Reported measurements

- SiC (P63mc, (0001) face, 6H, carbon face, for B, 2073 K): solid solubility (measured) 2e+19 per cm³